When Pb (approximate, bulk) is measured, the melting point is 600 K.

When Mo (temperature on IPTS-68 scale) is measured, the melting point is 2897 K.